Laboratory data

formula	unit cell (lab-measured)
Li2SiO3 (tetragonal)	c = 5.92 Å
DyI2 (R-3m, CdCl2 type)	a = 4.61 Å, c = 20.86 Å
Ca3Al2(SiO4)3 (grossular, triclinic, natural crystal, before heating)	a = 11.845 Å, b = 11.858 Å, c = 11.846 Å
CdS (single lattice constant listed, cubic cell)	a = 5.802 Å
MoF5	a = 9.61 Å, b = 14.22 Å, c = 5.16 Å
CuTi (δ, tetragonal)	a = 4.436 Å, c = 2.813 Å
Ni(NH3)6Br2 (Fm-3m, K2PtCl6 type)	a = 10.48 Å
Ti2Ag (I4/mmm, MoSi2 type (C11b))	a = 2.95 Å
Si2W (tI6)	a = 3.21 Å
BaTiO3 (cubic, above 120 C)	a = 4.01 Å
CaCO3 (powder, hexagonal axes, phase in biochar gasified at 600 C)	a = 4.991 Å, c = 17.09 Å
MgO (Fm-3m, rock salt)	a = 4.215 Å
MnO2 (α)	a = 9.788 Å, c = 2.865 Å
Ni(NH3)6(PF6)2 (Fm-3m, K2PtCl6 type (J1_1))	a = 11.93 Å
Sm (P63/mmc, β, hcp, phase stabilized by impurities, 723 K)	a = 3.663 Å, c = 5.845 Å
NiP2 (Pa-3, pyrite)	a = 5.471 Å